Laboratory data

Task: give the experimental result for Be (P63/mmc, hcp, 298 K).
Answer: heat capacity 16.4 J/(mol K)

Task: give the experimental result for P (black, 298 K).
Answer: heat capacity 22 J/(mol K)

Task: give the experimental result for KBrO3 (R3m, trigonal, 298 K).
Answer: heat capacity 104.9 J/(mol K)

Q: What heat capacity has been measured for ZnS (298 K)?
A: 46.86 J/(mol K).

Task: give the experimental result for AlN (ceramic, commercial sintered grade).
Answer: heat capacity 30.4 J/(mol K)

Q: What heat capacity has been measured for Al (mean over range, 273 to 373 K)?
A: 25.4 J/(mol K).

Task: give the experimental result for Pt (298 K).
Answer: heat capacity 26.8 J/(mol K)

Q: What heat capacity has been measured for Mg2Ge (300 K)?
A: 69.62 J/(mol K).

Task: give the experimental result for BaCl2 (mean over 0 to 100 C, 273 to 373 K).
Answer: heat capacity 79.2 J/(mol K)

Task: give the experimental result for Ag2Se (α, weighted mean of measurements, 298 K).
Answer: heat capacity 81.15 J/(mol K)

Q: What heat capacity has been measured for Pt (average specific heat of solid)?
A: 25.4 J/(mol K).

Task: give the experimental result for TiO2 (P42/mnm, rutile, 298.15 K).
Answer: heat capacity 55.08 J/(mol K)

Task: give the experimental result for Mn (β, 298 K).
Answer: heat capacity 25.74 J/(mol K)

Q: What heat capacity has been measured for Th(SO4)2 (298 K)?
A: 172 J/(mol K).

Q: What heat capacity has been measured for AgBr (Fm-3m)?
A: 52.38 J/(mol K).

Task: give the experimental result for Mg3Al2Si3O12 (pyrope garnet, 300 K).
Answer: heat capacity 325.5 J/(mol K)

Q: What heat capacity has been measured for Th (Fm-3m, fcc)?
A: 27.8 J/(mol K).

Q: What heat capacity has been measured for U (298 K)?
A: 26.8 J/(mol K).

Task: give the experimental result for La2CaB10O19 (C2, 298 K).
Answer: heat capacity 477 J/(mol K)

Q: What heat capacity has been measured for Na (298 K)?
A: 28.19 J/(mol K).

Q: What heat capacity has been measured for MnS (Fm-3m, alabandite, 298 K)?
A: 49.96 J/(mol K).

Q: What heat capacity has been measured for K (bcc, 293 K)?
A: 28.98 J/(mol K).

Q: What heat capacity has been measured for SrTiO3 (cubic)?
A: 98.5 J/(mol K).

Task: give the experimental result for PbCrO4 (mean over range, previously fused, 292 to 323 K).
Answer: heat capacity 122 J/(mol K)

Task: give the experimental result for Th (α, 300 K).
Answer: heat capacity 26.2 J/(mol K)

Task: give the experimental result for SrO (298.15 K).
Answer: heat capacity 44.5 J/(mol K)

Q: What heat capacity has been measured for Al (typical conductor material)?
A: 24.1 J/(mol K).

Task: give the experimental result for SnO2 (cassiterite, 289 to 371 K).
Answer: heat capacity 58.8 J/(mol K)

Q: What heat capacity has been measured for As (293 K)?
A: 26.2 J/(mol K).

Q: What heat capacity has been measured for Th3N4 (298 K)?
A: 156 J/(mol K).

Task: give the experimental result for NaCN.
Answer: heat capacity 67.8 J/(mol K)

Task: give the experimental result for Ba (298 K).
Answer: heat capacity 28.1 J/(mol K)